Values from experiment

Experiment gives MnSeO4 (mean over SeO4 tetrahedron, for Se-O) a bond length of 1.7 Å.
Experiments find that NaAlSi3O8 (low albite, mean, one tetrahedral Si site, for Si-O) has a bond length of 1.6 Å.